Experimental results

compound	shear modulus (experimental) [GPa]
CaF2 (Hill average of single-crystal constants, 295.5 K)	42.8
Fe2SiO4 (Pnma, fayalite (olivine), isotropic average, 298 K)	50.7
MgF2 (P42/mnm, polycrystal, rutile, 298 K)	55.06
Ru	168.6
Mg (P63/mmc, hcp)	17.65
Ti3Al ((1-100) face, relaxed modulus for {1-100}<11-20> slip system, derived from measured elastic constants, not polycrystal average, along [11-20])	47.1
TiAl	66
Zn (hexagonal)	41.9
KMg3AlSi3O10(OH)2 (phlogopite, natural mineral, Aldan)	26.7
B4C (R-3m, B4C type)	184
Mg0.83Fe0.17O (polycrystal)	112.4
MgCO3 (R-3c, calcite type, Hill average of single-crystal stiffnesses, 298 K)	67.93